Values from experiment

formula, source, bond length [Å]
"Gd3I3Si (I4132, for Gd-Si)", experimental, 2.8
"CePdSb (hexagonal, nearest Ce-Ce distance, for Ce-Ce, along c)", experimental, 4
"BaMo6S8 (R-3, Chevrel phase, average of four intracluster distances, for Mo-S, 300 K)", experimental, 2.5
"Na4OI2 (I4/mmm, anti-K2NiF4 type, for Na-O)", experimental, 2.3
"ZrS2 (P-3m1, CdI2 type, for Zr-S)", experimental, 2.6
"ReCl4 (β, metal-metal bond in face-sharing octahedra pair, for Re-Re)", experimental, 2.7
"K2Mo8O16 (Mo(2)-O(7), distorted clusters, for Mo-O)", experimental, 2
"NiSO4(H2O)6 (water H2O(1), first H, for O-H)", experimental, 0.93
"BAs (F-43m, zincblende, from lattice constant, for B-As, 298 K)", experimental, 2.1
"UO2F2 (R-3m, uranyl double bond, for U-O)", experimental, 1.7
"Pu3In (Pm-3m, AuCu3 type, for Pu-Pu)", experimental, 3.3
"Ca2Fe2O5 (Pnma, powder, brownmillerite, mean Fe(1)-O(1) in octahedra, not the shorter tetrahedral bonds, for Fe-O, 298 K)", experimental, 2
"Pu (Im-3m, ε, bcc (A2), for Pu-Pu, 773 K)", experimental, 3.2
"Re3As7 (Im-3m, Ir3Ge7 type, As(2)-As(2), for As-As)", experimental, 2.5
"Cs2MnCl4(H2O)2 (mean of 8 Cl, for Cs-Cl)", experimental, 3.5
"SrTiO3 (perovskite, for Ti-O)", experimental, 1.9
"V8O15 (P-1, Magnéli phase, triclinic, V2-V4 sites, in chain, metallic phase, for V-V, 298 K)", experimental, 2.9
"Ni3B7O13Br (Pca21, orthorhombic boracite, mean in BO3 triangle, for B-O)", experimental, 1.4
"Na2TiSi4O11 (narsarsukite, single shortest of 6 bonds, for Ti-O)", experimental, 1.9
"NH4Br (Pm-3m, CsCl type, ammonium ion centre to halide, for N-Br)", experimental, 3.5
"YBa2Cu3O7 (Y-O(4), for Y-O)", experimental, 2.4
"Y3Al5O12 (Ia-3d, mean over 8 neighbours, for Y-O)", experimental, 2.4
"CuAlO2 (R-3m, delafossite, for Al-O)", experimental, 1.9
"(NH4)2Cd(SO4)2(H2O)6 (Cd to water oxygen, four longer bonds of octahedron, for Cd-O)", experimental, 2.3
"U2AlCu3 (P63/mmc, MgZn2 type, for U-Al)", experimental, 2.9
"SmPd3S4 (Pm-3n, powder, NaPt3O4 type, for Pd-S)", experimental, 2.4
"GaSn2V2 (Cmce, for Ga-V)", experimental, 2.6
"Ir (for Ir-Ir, 298 K)", experimental, 2.7
"Ne (solid, for Ne-Ne)", experimental, 3.2
"Ca2Mg5Si8O22(OH)2 (tremolite, mean of six, M2 site, for Mg-O)", experimental, 2.1
"BaCl2(H2O)2 (water molecule 1, H-bond O...Cl 3.182 A, for O-H)", experimental, 0.97
"Tl2Mo6Se6 (P63/m, Tl2Mo6Se6 type, within Mo3 triangle, for Mo-Mo)", experimental, 2.7